compound, source, Frenkel pair formation energy [eV]
"SrF2 (Fm-3m, CaF2 type, for F)", measured, 2.3
"CdTe (F-43m, zincblende)", measured, 1.04
AgCl (for Ag), measured, 1.452
"AgBr (for Ag, 448 to 623 K)", measured, 1.27